## CaSO4(H2O)2 (gypsum, 298 K)
Lab-measured results
density: 2350 kg/m³